composition & method & volume thermal expansion coefficient [10⁻⁶/K] \\
\hline
SiO2 (coesite, from equation of state, 298 K) & experiment & 6.46 \\
Mg2SiO4 (Pnma, forsterite, 296 to 1873 K) & experiment & 43.6 \\
Mg2GeO4 (Pnma, olivine, 298 to 1273 K) & experiment & 41.1 \\
PbTiO3 (cubic, average bulk (volume) coefficient, 773 to 973 K) & experiment & 37.2 \\
AgCuSe (orthorhombic, 295 to 373 K) & experiment & 89.43 \\
Mn (α, three times linear coefficient, 293 K) & experiment & 69.9 \\
KAlSi3O8 (sanidine) & experiment & 19 \\
Li (291 to 453 K) & experiment & 180 \\
ZrSiO4 (I41/amd, zircon, 298 K) & experiment & 11.8 \\
NaBr (Fm-3m, rock salt, 295 K) & experiment & 134.51 \\
Mg2SiO4 (Imma, wadsleyite, 293 to 973 K) & experiment & 34 \\
Fe2O3 (R-3c, hematite, 473 K) & experiment & 26.9 \\